According to lab measurements, Ti0.081Au0.919 (Fm-3m, fcc) has a unit cell of a = 4.07 Å.
In the laboratory, VSi2 (hexagonal) shows a unit cell of a = 4.572 Å.
In the laboratory, YAlO3 (orthorhombic perovskite) shows a unit cell of c = 7.371 Å.
In the laboratory, IrAsTe (pyrite type, 298 K) shows a unit cell of a = 6.164 Å.